Measured properties

When C (amorphous, film, ta-C, E04 gap, undoped tetrahedral amorphous carbon, optical absorption) is measured, the optical gap is 2.29 eV.
When Bi3TiNbO9 (film) is measured, the optical gap is 3.4 eV.